Measured properties

Researchers measured Ba(Tb0.5Nb0.5)O3 (perovskite) and found that its unit cell is a = 4.229 Å.

When Ca5(PO4)3F (fluorapatite) is measured, the unit cell is a = 9.364 Å.

Researchers measured Ca2Al2SiO7 (P-421m, gehlenite) and found that its unit cell is a = 7.69 Å, c = 5.064 Å.

When YbGeS3 (triclinic) is measured, the unit cell is a = 8.163 Å, b = 8.395 Å, c = 11.59 Å.

Researchers measured GdC2 (I4/mmm, CaC2 type) and found that its unit cell is a = 3.71 Å, c = 6.26 Å.

When Ni50Mn25Ga19Fe6 (7M martensite, as-prepared microwire, 298 K) is measured, the unit cell is a = 6.159 Å, b = 5.755 Å, c = 5.507 Å.

Researchers measured Li1.8Ni0.1Mn0.9O2.8 (R-3m, powder, α-NaFeO2 type, indexed on hexagonal α-NaFeO2 cell, weak superlattice peaks ignored) and found that its unit cell is a = 2.848 Å, c = 14.212 Å.

When ErVB4 (YCrB4 type, 298 K) is measured, the unit cell is b = 11.573 Å.